Experimental results

compound	resistivity (lab-measured) [μΩ cm]
Cu (1326 K)	9.9